Task: give the experimental result for AgO (powder, 9 K).
Answer: unit cell a = 5.85 Å, b = 3.47 Å, c = 5.48 Å

Task: give the experimental result for KAuTe (P63/mmc, InNi2 (filled NiAs) type).
Answer: unit cell a = 4.65 Å, c = 9.74 Å

Q: What unit cell has been measured for BaMnF4 (orthorhombic)?
A: c = 6 Å.

Task: give the experimental result for NbO (simple cubic).
Answer: unit cell a = 4.21 Å